UAsSe has no energy gap: it is a metal.

The energy gap in trimagnesium diarsenide (Mg3As2) amounts to 2.6 eV.